Values from experiment

As measured, Al (293 K) is found to have an elastic constant C11 of 112 GPa. ZnO (hexagonal) was studied experimentally, and its elastic constant C11 equals 210 GPa.